Researchers measured Al2O3 (R-3c, sapphire, for O, in the basal plane) and found that its vacancy migration energy is 2.5 eV. When C (Fd-3m, diamond, irradiation-produced vacancies, migrating above 500 °C, for C) is measured, the vacancy migration energy is 2.3 eV. Researchers measured CaF2 (for F, 523 to 923 K) and found that its vacancy migration energy is 0.6 eV. When Ag (fcc) is measured, the vacancy migration energy is 0.66 eV.